Measured properties

In the laboratory, Pb5Bi12Se23 (monoclinic) shows a unit cell of b = 4.2 Å.
In the laboratory, HgBa2CuO4 (P4/mmm, powder, Hg-1201) shows a unit cell of a = 3.88 Å, c = 9.53 Å.
In the laboratory, C (graphite, pyrolytic graphite, 300 K) shows a unit cell of a = 2.461 Å, c = 6.708 Å.
In the laboratory, ZnMnCrO4 (I41/amd, tetragonal hausmannite type) shows a unit cell of c = 8.63 Å.
According to lab measurements, Sr2RuO4 (I4/mmm, K2NiF4 type) has a unit cell of a = 3.869 Å, c = 12.764 Å.
In the laboratory, YMnO3 (orthorhombic perovskite (high-pressure phase), quenched from high pressure) shows a unit cell of b = 5.84 Å.
In the laboratory, ZrS2 shows a unit cell of c = 5.819 Å.
In the laboratory, AgZn3H2(AsO4)3 shows a unit cell of a = 12.169 Å, b = 12.495 Å, c = 6.755 Å.
According to lab measurements, Fe2O3 (inverse spinel) has a unit cell of a = 8.33 Å.
According to lab measurements, HgLi2(PO3)4 (P21/c setting) has a unit cell of a = 9.445 Å, b = 9.983 Å, c = 9.518 Å.
According to lab measurements, Mn2Ga2S5 (trigonal) has a unit cell of a = 3.72 Å, c = 15.24 Å.
According to lab measurements, KFeSi3O8 (microcline, triclinic) has a unit cell of a = 8.68 Å, b = 13.1 Å, c = 7.34 Å.
According to lab measurements, K2FeF4 (I4/mmm, K2NiF4 type) has a unit cell of a = 4.14 Å, c = 12.98 Å.
According to lab measurements, Fe2TiO5 (pseudobrookite) has a unit cell of a = 3.739 Å, b = 9.795 Å, c = 9.985 Å.
According to lab measurements, CsMnCl3 (R-3m, CsMnCl3-I, rhombohedral) has a unit cell of a = 7.29 Å, c = 27.317 Å.
According to lab measurements, Sm5Rh4 (Gd5Si4 type) has a unit cell of a = 7.38 Å, b = 14.63 Å, c = 7.56 Å.